Experimental results

[measured] S (Fddd, at 535 nm, α, least principal value): refractive index = 2
[measured] Na6(SO4)2FCl (Fm-3m, at 589 nm, sulphohalite): refractive index = 1.5